Reported measurements

## InAs (intrinsic, 300 K)
Measured results
electron mobility: 3.3 m²/(V s)

## Te (trigonal, 298 K)
Measured results
electron mobility: 0.09 m²/(V s)

## GaAs (3e+15 carriers per cm³, n-type, 300 K)
Measured results
electron mobility: 0.64 m²/(V s)

## GaAs (intrinsic, 300 K)
Measured results
electron mobility: 0.9 m²/(V s)

## ZnSe (300 K)
Measured results
electron mobility: 0.053 m²/(V s)

## Hg0.8Cd0.2Te (298 K)
Measured results
electron mobility: 1 m²/(V s)

## Na (Hall, 300 K)
Measured results
electron mobility: 0.0052 m²/(V s)

## InSb (polycrystal, n-type, 773 K)
Measured results
electron mobility: 0.8 m²/(V s)